Tl₂Sn₂S₅ is a semiconductor whose energy gap is around 1.17 eV. The conduction band of stannous selenide lies 0.9 eV above its valence band.